- Ho1.2Mo6S8 (re-entrant superconductor): magnetic order (experimental) ferromagnetic
- La2CuO4 (three-dimensional ordering of Cu moments): magnetic order (experimental) antiferromagnetic
- Rb2Fe2O(AsO4)2 (ferrimagnetic chains coupled antiferromagnetically, zero field): magnetic order (experimental) antiferromagnetic
- BiFeO3 (R3c, rhombohedral perovskite, G-type with long-period cycloidal spiral): magnetic order (experimental) antiferromagnetic
- PbMn0.5W0.5O3 (monoclinic perovskite, Mn(II)/W(VI) and Mn(III)/W(V) forms): magnetic order (experimental) antiferromagnetic
- Fe2O3 (γ, bulk): magnetic order (experimental) ferrimagnetic
- Ni2MnGa0.5Al0.5 (Fm-3m, L2_1, annealed at 673 K for 1 day to raise L2_1 order): magnetic order (experimental) ferromagnetic
- Er0.187Ho0.813Rh4B4 (re-entrant superconductor, ferromagnetic below lower transition): magnetic order (experimental) ferromagnetic
- Fe81Zr7B12 (amorphous, melt-spun ribbon, ferromagnetic at room temperature, 298 K): magnetic order (experimental) ferromagnetic
- CaCu2Fe16O27 (W-type hexaferrite): magnetic order (experimental) ferrimagnetic
- CeIn3 (bulk): magnetic order (experimental) antiferromagnetic
- Ho (P63/mmc, hcp, conical spin structure, below 20 K): magnetic order (experimental) ferromagnetic